{"formula": "Ca (298 K)", "source": "experimental", "resistivity [μΩ cm]": 3.2}
{"formula": "Cu50Y50 (amorphous, metallic glass, at 4.2 K, 4.2 K)", "source": "experimental", "resistivity [μΩ cm]": 159}